formula, source, thermal conductivity [W/(m K)]
"CaMg(CO3)2 (dolomite, mineral cement in sandstone, 373 K)", lab-measured, 4.05
"S (rhombic, 353 K)", lab-measured, 0.234
"Mg (as-fabricated, 293 K)", lab-measured, 167
ZnS, lab-measured, 17.4
Ge0.75Si0.25 (296 K), lab-measured, 11
"Te (hexagonal, along a, 300 K)", lab-measured, 2.1
"Cu (pure, 373 K)", lab-measured, 367
"Ni (99% purity, 673 K)", lab-measured, 54.4
"TiO2 (rutile, along c, 311 K)", lab-measured, 9.69
"Y2O3 (ceramic, approximate typical value, dense, fine-grained, 773 K)", lab-measured, 5
Ho (500 K), lab-measured, 18
"Si3N4 (ceramic, pressureless sintered, 298 to 1073 K)", lab-measured, 13
"Cu (RRR = 62, impurity-limited, zero field, 4.2 K)", lab-measured, 330
Mg (293 K), lab-measured, 143
Au (77 K), lab-measured, 354
"BeO (ceramic, 99.5% BeO, 2.85 g/cm3, 373 K)", lab-measured, 188